Reported measurements

compound	core-level binding energy (experimental) [eV]
ZnSO3 (S 2p, C 1s reference 285 eV, for S)	167.9
Ni30Au70 (4f7/2, for Au)	83.6
KOH (O 1s, average of database entries, for O)	531.7
Al(OH)3 (bayerite, 2p, for Al)	74.3